Values from experiment

- Cu3P (DO21 type): unit cell (experimental) a = 6.95 Å, c = 7.12 Å
- HoB66 (Fm-3c, YB66 type, boron-rich sample): unit cell (experimental) a = 23.441 Å
- HgSb4S8 (livingstonite, A2/a setting): unit cell (experimental) a = 30.567 Å, b = 4.015 Å, c = 21.465 Å
- Pb9(AsO4)6 (P63/m, apatite): unit cell (experimental) a = 10.02 Å, c = 7.37 Å
- As2Ge7Te10 (R-3m, 57R): unit cell (experimental) a = 4.135 Å, c = 102.3 Å
- La2TeO6 (hexagonal): unit cell (experimental) a = 10.96 Å, c = 10.35 Å
- CsCrCl3 (P63/mmc, α): unit cell (experimental) a = 7.257 Å, c = 6.238 Å
- Eu (Im-3m, bcc, 298 K): unit cell (experimental) a = 4.581 Å
- CaMoO4 (I41/a, scheelite, 298 K): unit cell (experimental) a = 5.226 Å, c = 11.43 Å
- PbFe2(AsO4)2(OH)2 (carminite): unit cell (experimental) a = 16.595 Å, b = 7.58 Å, c = 12.295 Å
- TiAl (tetragonal): unit cell (experimental) a = 3.986 Å, c = 4.085 Å
- V3Ge (Pm-3n, A15): unit cell (experimental) a = 4.763 Å